SnO (298 K) by measurement -> heat capacity 10.6 cal/(mol K)
La2(SO4)3 (mean over range, 273 to 373 K) by measurement -> heat capacity 66.9 cal/(mol K)
FeSi (293 K) by measurement -> heat capacity 11.6 cal/(mol K)
MnS (293 K) by measurement -> heat capacity 11.94 cal/(mol K)